Reported measurements

Q: What unit cell has been measured for Nd (P63/mmc, dhcp, 298 K)?
A: a = 3.66 Å, c = 11.79 Å.

Task: give the experimental result for CaCuVO4(OH) (calciovolborthite).
Answer: unit cell a = 7.45 Å, b = 9.26 Å, c = 5.91 Å

Task: give the experimental result for MoSi2 (I4/mmm, C11b (MoSi2 type)).
Answer: unit cell a = 3.21 Å, c = 7.9 Å

Q: What unit cell has been measured for Pd2ZrIn (Fm-3m, polycrystal, L2_1 Heusler)?
A: a = 6.54 Å.

Task: give the experimental result for AgHgSI (high-temperature modification, orthorhombic).
Answer: unit cell a = 7.73 Å

Q: What unit cell has been measured for LiFePO4 (triphylite)?
A: a = 4.7 Å, b = 10.35 Å, c = 6.02 Å.

Q: What unit cell has been measured for CaSi2 (R-3m, C12)?
A: a = 3.85 Å, c = 30.6 Å.

Q: What unit cell has been measured for AlPO4(H2O)2 (variscite, orthorhombic, axis setting with b shortest)?
A: a = 9.82 Å.

Task: give the experimental result for GaS0.59Se0.41 (P63/mmc, GaS type).
Answer: unit cell a = 3.66 Å, c = 15.79 Å

Q: What unit cell has been measured for CaSrFe1.5Mn0.5O5.5 (Pm-3m, cubic, oxygen content approximate)?
A: a = 3.83 Å.

Task: give the experimental result for Cs2ZnBr4.
Answer: unit cell a = 10.2 Å, b = 7.74 Å, c = 13.54 Å

Q: What unit cell has been measured for CaAl(PO4)(OH)2(H2O) (foggite, orthorhombic)?
A: c = 5.2 Å.

Task: give the experimental result for Rb3CoCl5 (I4/mcm, Cs3CoCl5 type).
Answer: unit cell a = 8.8 Å, c = 14.24 Å

Task: give the experimental result for Li2B4O7.
Answer: unit cell c = 10.3 Å

Q: What unit cell has been measured for HfO2 (Fm-3m, cubic fluorite)?
A: a = 5.08 Å.

Task: give the experimental result for NaAuF4 (I4/mcm, powder, KBrF4 type).
Answer: unit cell a = 5.64 Å, c = 10.49 Å

Task: give the experimental result for NdCo3Ga2 (HoNi2.6Ga2.4 type).
Answer: unit cell a = 8.86 Å, c = 4.11 Å

Q: What unit cell has been measured for CdMo6Se8 (Chevrel phase, rhombohedral, hexagonal axes)?
A: a = 9.77 Å, c = 11.18 Å.

Task: give the experimental result for Cu3AsS4 (enargite, orthorhombic).
Answer: unit cell a = 6.43 Å, b = 7.42 Å, c = 6.14 Å

Q: What unit cell has been measured for Ti2S3 (8-layer pseudohexagonal, pseudohexagonal cell, true cell monoclinic)?
A: a = 5.94 Å, c = 22.87 Å.

Task: give the experimental result for SrRuO3 (GdFeO3-type perovskite, pseudocubic cell, bulk).
Answer: unit cell a = 3.93 Å

Task: give the experimental result for AgSbSe2 (LiFeO2 structure).
Answer: unit cell a = 5.79 Å

Q: What unit cell has been measured for Fe2O3 (γ (maghemite, defect spinel), approximate)?
A: a = 8.35 Å.

Task: give the experimental result for BC3 (powder, graphitic).
Answer: unit cell a = 2.45 Å

Q: What unit cell has been measured for W2C (hexagonal L'3)?
A: a = 2.98 Å, c = 4.71 Å.

Q: What unit cell has been measured for CdAl2Te4 (I-4, defect chalcopyrite, structure assignment uncertain, 298 K)?
A: a = 6.01 Å, c = 12.21 Å.

Q: What unit cell has been measured for TiPd3 (P63/mmc, DO24)?
A: a = 5.49 Å, c = 8.98 Å.

Q: What unit cell has been measured for MnSi (cubic)?
A: a = 4.55 Å.

Task: give the experimental result for As2S3 (orpiment).
Answer: unit cell a = 11.47 Å, b = 9.58 Å, c = 4.26 Å

Task: give the experimental result for Cu2ZnSnS4 (F-43m, film, sphalerite, cubic sphalerite subcell, spray pyrolysis).
Answer: unit cell a = 5.36 Å

Task: give the experimental result for Si (powder, diffraction calibration standard).
Answer: unit cell a = 5.43 Å

Q: What unit cell has been measured for KErS2 (R-3m, α-NaFeO2 type)?
A: a = 3.99 Å, c = 21.77 Å.